Reported measurements

[experimental] CaO (Fm-3m, NaCl type): melting point = 2930 °C
[experimental] UO2(NO3)2(H2O)6: melting point = 60 °C
[experimental] Rb: melting point = 38.8 °C
[experimental] Pt (approximate): melting point = 1750 °C
[experimental] Ag2S: melting point = 842 °C
[experimental] NiCl2 (above the 1 atm sublimation temperature): melting point = 1030 °C
[experimental] Hg3Te2Cl2: melting point = 630 °C
[experimental] ErCl3 (C2/m, AlCl3 type): melting point = 776 °C
[experimental] AgBr (bromyrite): melting point = 430 °C
[experimental] Yb3Ga2Te5 (incongruent): melting point = 815 °C
[experimental] Na3UF7 (α, congruent): melting point = 629 °C
[experimental] InSb (F-43m, zincblende, high purity): melting point = 525.2 °C